By experiment, one obtains for Pb (high-temperature value, from half the Debye temperature up to it, calorimetric) a Debye temperature of 88 K. Measurements on LiF (Fm-3m, NaCl structure, from Debye-Waller factors, diffraction, 298 K) yield a Debye temperature of 594 K. By experiment, one obtains for Ag (Debye-model fit to specific heat, calorimetric) a Debye temperature of 215 K. By experiment, one obtains for Pb (approximate, from heat capacity fit, calorimetric) a Debye temperature of 88 K. By experiment, one obtains for KCl0.832Br0.168 (Fm-3m, rock salt, Hill average from single-crystal constants, elastic, 298 K) a Debye temperature of 216.1 K. By experiment, one obtains for MgAl5.2O8.8 (Fd-3m, spinel, elastic, 298 K) a Debye temperature of 887 K. By experiment, one obtains for PbTe (Fm-3m, cubic, 200 K) a Debye temperature of 125 K. By experiment, one obtains for Ta (Im-3m, bcc, 298 K) a Debye temperature of 225 K. Measurements on NH4Br (CsCl type, elastic) yield a Debye temperature of 177 K. Measurements on B (calorimetric) yield a Debye temperature of 1300 K. By experiment, one obtains for C (Fd-3m, diamond, effective value, 0 K) a Debye temperature of 2220 K. Measurements on Ta (from heat capacity at T near half the Debye temperature, calorimetric) yield a Debye temperature of 230 K. Measurements on Fe (calorimetric) yield a Debye temperature of 430 K. Measurements on Pb (room temperature fit, calorimetric, 298 K) yield a Debye temperature of 88 K. By experiment, one obtains for NbB2 a Debye temperature of 701 K. By experiment, one obtains for NaCl a Debye temperature of 322 K. Measurements on NaI (cubic) yield a Debye temperature of 164 K. Measurements on La0.60Y0.40 (P63/mmc, dhcp) yield a Debye temperature of 175 K. Measurements on Fe (elastic) yield a Debye temperature of 484 K. Measurements on Sm yield a Debye temperature of 150 K. By experiment, one obtains for ReO3 (Pm-3m, ReO3 type, from low-temperature specific heat, calorimetric) a Debye temperature of 460 K. By experiment, one obtains for ZrW2O8 (from Debye T^3 law, 1.8-2.6 K, calorimetric) a Debye temperature of 311 K. Measurements on Ba6Er2Al4O15 (ceramic, about 96% dense ceramic, elastic, 298 K) yield a Debye temperature of 410.4 K. By experiment, one obtains for Gd (limiting value at 0 K; ultrasonic or calorimetric, not stated which) a Debye temperature of 184 K. Measurements on Cu (Debye curve matched to heat capacity at half of 3R, calorimetric) yield a Debye temperature of 315 K. Measurements on Ba8Ni2.6Si43.4 (Pm-3n, clathrate type-I, calorimetric) yield a Debye temperature of 450 K. By experiment, one obtains for RbBr (Fm-3m, NaCl structure, near 0 K, calorimetric, 0 K) a Debye temperature of 131 K. By experiment, one obtains for NiMn (P4/mmm, L1_0, calorimetric) a Debye temperature of 422 K. By experiment, one obtains for Ar (solid, from low-temperature T^3 heat capacity, calorimetric) a Debye temperature of 92 K. By experiment, one obtains for Al a Debye temperature of 374 K. By experiment, one obtains for Al (Fm-3m, fcc, approximate, calorimetric) a Debye temperature of 390 K. Measurements on Al2O3 yield a Debye temperature of 1045 K.